When WSi2 (tetragonal) is measured, the resistivity is 12 μΩ cm. When Cd (polycrystal, 373.2 K) is measured, the resistivity is 9.8 μΩ cm.